What is the forbidden gap of LaIr5? It has none, as it is a metal. What is the forbidden gap of LaRu2P2? It has none, as it is a metal.